{"formula": "KH2PO4 (at 1060 nm, d14)", "source": "lab-measured", "second-harmonic coefficient [pm/V]": 0.39}
{"formula": "K3B6O10Br (R3m, d22)", "source": "lab-measured", "second-harmonic coefficient [pm/V]": 0.83}
{"formula": "YCa4O(BO3)3 (at 1064.2 nm, d12)", "source": "lab-measured", "second-harmonic coefficient [pm/V]": 0.34}
{"formula": "BaB2O4 (at 1064.2 nm, beta, d22, sign opposite to d31)", "source": "lab-measured", "second-harmonic coefficient [pm/V]": 2.3}
{"formula": "CdGeP2 (at 10600 nm, d36)", "source": "lab-measured", "second-harmonic coefficient [pm/V]": 100}
{"formula": "LiNbO3 (R3c, at 1313 nm, d31, congruent composition)", "source": "lab-measured", "second-harmonic coefficient [pm/V]": 3.2}
{"formula": "LiNbO3 (at 1064 nm, 3m, d31)", "source": "lab-measured", "second-harmonic coefficient [pm/V]": -5.3}
{"formula": "LiNbO3 (at 852 nm, d31, doped with 5% MgO)", "source": "lab-measured", "second-harmonic coefficient [pm/V]": 4.9}
{"formula": "LiIO3 (d33)", "source": "lab-measured", "second-harmonic coefficient [pm/V]": -4.8}
{"formula": "LiB3O5 (at 1064.2 nm, d33, magnitude; same sign as d32)", "source": "lab-measured", "second-harmonic coefficient [pm/V]": 0.04}
{"formula": "KNbO3 (at 1064 nm, d322)", "source": "lab-measured", "second-harmonic coefficient [pm/V]": 13}
{"formula": "SiO2 (quartz, d11, reference value used for calibration)", "source": "lab-measured", "second-harmonic coefficient [pm/V]": 0.3}
{"formula": "LiTaO3 (3m, d33, near-stoichiometric, fundamental 1064 nm where available)", "source": "lab-measured", "second-harmonic coefficient [pm/V]": -14}
{"formula": "Ba2NaNb5O15 (at 1064 nm, d32)", "source": "lab-measured", "second-harmonic coefficient [pm/V]": -13}
{"formula": "BaB2O4 (β, d22, magnitude; sign opposite to d31)", "source": "lab-measured", "second-harmonic coefficient [pm/V]": 2.3}
{"formula": "Ba2NaNb5O15 (at 1064.2 nm, d33, relative to d11 of quartz)", "source": "lab-measured", "second-harmonic coefficient [pm/V]": 16}